Experiment gives Nb (dilute alpha-phase solution, for H) an activation energy of diffusion of 0.11 eV.
Experiments find that Ni0.62Cr0.38 (fcc, for Ni, 1163 to 1633 K) has an activation energy of diffusion of 2.1 eV.
Experiments find that Si (intrinsic diffusion, for P) has an activation energy of diffusion of 3.7 eV.
Experiment gives TlBr (for Tl, 573 to 693 K) an activation energy of diffusion of 1.2 eV.
Experiment gives Si (interstitial diffusion, intrinsic Si, for Ti, 873 to 1423 K) an activation energy of diffusion of 2 eV.
Experiments find that Al (for Cu) has an activation energy of diffusion of 1.5 eV.
Experiments find that RbBr (322 C to melting point, for Kr) has an activation energy of diffusion of 0.3 eV.
Experiments find that Ca0.67Na0.33Al1.67Si2.33O8 (plagioclase, in air, for Ba, along perpendicular to [001]) has an activation energy of diffusion of 3.3 eV.
Experiments find that Nb (effective, alloy with 0.44 at.% D and 0.44 at.% N, for D, 210 to 400 K) has an activation energy of diffusion of 0.15 eV.
Experiment gives CdTe (at saturated Cd pressure, for Sn) an activation energy of diffusion of 0.38 eV.
Experiments find that Tl (β, for Tl) has an activation energy of diffusion of 0.87 eV.
Experiment gives GaAs (intrinsic carrier density, from indiffusion profiles, Fermi-level analysis, for Si) an activation energy of diffusion of 5 eV.
Experiment gives GaAs (for S, 1173 to 1373 K) an activation energy of diffusion of 1.9 eV.
Experiments find that Cu (at 9.58% Zn, for Zn) has an activation energy of diffusion of 1.8 eV.
Experiments find that BeO (for O, 1573 to 1973 K) has an activation energy of diffusion of 3 eV.
Experiment gives GaAs (for Mg) an activation energy of diffusion of 2.7 eV.
Experiments find that Fe (austenite (γ), for B) has an activation energy of diffusion of 0.91 eV.
Experiment gives Si (intrinsic, implanted or low-concentration predeposited source, for As) an activation energy of diffusion of 4.1 eV.
Experiments find that Th (α, for H, 573 to 1173 K) has an activation energy of diffusion of 0.42 eV.
Experiments find that ZnSe (Se-saturated crystals, for Se, 1133 to 1293 K) has an activation energy of diffusion of 2.6 eV.
Experiments find that KCl (vacancy pair contribution only, for Cl) has an activation energy of diffusion of 2.6 eV.
Experiments find that Si (vacancy mechanism, for As) has an activation energy of diffusion of 4.1 eV.
Experiment gives Ag (dilute impurity, for Hg) an activation energy of diffusion of 1.7 eV.
Experiment gives Ge (for Sb) an activation energy of diffusion of 2.5 eV.
Experiments find that LiBr (intrinsic range, half defect formation plus vacancy migration energy, for Li) has an activation energy of diffusion of 1.4 eV.
Experiments find that LiNbO3 (congruent composition, 48.6 mol% Li2O, for Ti) has an activation energy of diffusion of 2.1 eV.
Experiment gives Fe (δ, for C) an activation energy of diffusion of 0.86 eV.
Experiment gives GaAs (average D, for Zn) an activation energy of diffusion of 1 eV.
Experiments find that Pd (α, for H, 533 to 913 K) has an activation energy of diffusion of 0.23 eV.
Experiments find that Si (effective, inferred from H interaction with O, for H, 498 to 623 K) has an activation energy of diffusion of 1.2 eV.
Experiment gives Si (intrinsic diffusion conditions, for In) an activation energy of diffusion of 3.9 eV.
Experiment gives Si (interstitial Fe, for Fe) an activation energy of diffusion of 0.65 eV.